{"formula": "Na2BeCl4 (incongruent)", "source": "measured", "melting point [°C]": 320}
{"formula": "KF (Fm-3m, NaCl type)", "source": "measured", "melting point [°C]": 851}
{"formula": "MoOCl3 (monoclinic)", "source": "measured", "melting point [°C]": 310}
{"formula": "Tl4HgI6 (congruent)", "source": "measured", "melting point [°C]": 396}
{"formula": "CaC2 (IV)", "source": "measured", "melting point [°C]": 2300}
{"formula": "AgBr (cubic)", "source": "measured", "melting point [°C]": 430}
{"formula": "Na2SO4(H2O)10 (metastable congruent melting)", "source": "measured", "melting point [°C]": 34}
{"formula": "ZrF4", "source": "measured", "melting point [°C]": 910}